compound, source, refractive index
"Tl2Pu(NO3)6 (at 589 nm, greatest principal value)", measured, 1.7
"As2S2 (realgar, lithium light, least principal value, 298 K)", measured, 2.5
"Cs2Al2Si4O12(H2O) (at 589 nm, pollucite)", measured, 1.5
"BaTiO3 (tetragonal, mean index)", measured, 2.3
"LiMn0.4Fe0.6PO4 (at 589 nm, triphylite, least principal value)", measured, 1.7
"SiO (film, at 6000 nm, fast evaporation at low pressure)", measured, 1.7
"(NH4)2Co(SO4)2(H2O)6 (at 589 nm, least principal value)", measured, 1.5
ZnSe (at 5000 nm), measured, 2.4
"Al2O3 (sapphire, mid-range infrared, rounded)", measured, 1.7
"MgFe(SO4)2(OH)(H2O)7 (P21/c, at 589 nm, botryogen, greatest principal value)", measured, 1.6
"Hg2(OH)2(NO3)2(H2O) (at 589 nm, least principal value)", measured, 1.7
Ba3PuCl9 (at 589 nm), measured, 1.8
CdTe (at 24800 nm), measured, 2.6
"GeS2 (amorphous, at 1064 nm)", measured, 2.1
"Al2O3 (R-3c, at 589 nm, corundum, least principal value)", measured, 1.8
"NH4CrO3F (orthorhombic, greatest principal value)", measured, 1.6
"SiO2 (at 589 nm, β-quartz, in the basal plane)", measured, 1.5
"GaSe (at 632.8 nm, in the basal plane)", measured, 3
"Rb2CrO4 (at 589 nm, middle principal value, 298 K)", measured, 1.7
InAs (at 3000 nm), measured, 3.5
"TiO2 (P42/mnm, at 589 nm, rutile, synthetic, greatest principal value)", measured, 2.9
TlBr (at 18519 nm), measured, 2.2
"CaHPO4 (at 589 nm, triclinic, middle principal value)", measured, 1.6
"K3Li2Nb5O15 (tungsten bronze type, in the basal plane)", measured, 2.3